Task: give the experimental result for Na5Fe3F14 (monoclinic low-temperature form).
Answer: unit cell b = 7.46 Å

Task: give the experimental result for YBa2Cu3O6 (tetragonal).
Answer: unit cell a = 3.863 Å, c = 11.83 Å

Q: What unit cell has been measured for SiC (8H1 (ccch stacking))?
A: a = 3.079 Å, c = 20.147 Å.

Q: What unit cell has been measured for UBe12.65Ga0.35 (powder, arc cast, nominal composition, 298 K)?
A: a = 10.277 Å.

Q: What unit cell has been measured for SbSeBr (orthorhombic, paraelectric, Pnam setting)?
A: a = 8.3 Å, b = 10.2 Å, c = 4 Å.

Task: give the experimental result for Gd2Co17 (R-3m, Th2Zn17 type).
Answer: unit cell a = 8.37 Å, c = 12.18 Å

Task: give the experimental result for Rb2ZrCl6 (Fm-3m, K2PtCl6 type (J1_1)).
Answer: unit cell a = 10.2 Å

Q: What unit cell has been measured for PrB6 (cubic)?
A: a = 4.132 Å.

Q: What unit cell has been measured for ScGaMgO4 (R-3m, (1,1)-type)?
A: a = 3.272 Å, c = 25.62 Å.

Q: What unit cell has been measured for OsAsS (arsenopyrite type, 298 K)?
A: c = 6.017 Å.

Task: give the experimental result for Ni18Bi3AsS16 (I4/mmm, arsenohauchecornite).
Answer: unit cell a = 10.271 Å, c = 10.807 Å

Q: What unit cell has been measured for NbC (fcc)?
A: a = 4.5 Å.

Task: give the experimental result for LiHo3GeS7 (hexagonal).
Answer: unit cell a = 9.727 Å, c = 5.827 Å

Q: What unit cell has been measured for Mg4Si6O15(OH)2(H2O)6 (sepiolite)?
A: a = 5.255 Å, b = 26.97 Å, c = 13.5 Å.

Task: give the experimental result for CsBa2I5.
Answer: unit cell a = 10.541 Å, b = 9.256 Å, c = 14.637 Å

Q: What unit cell has been measured for Fe2O3 (ε)?
A: a = 5.095 Å, b = 8.79 Å, c = 9.44 Å.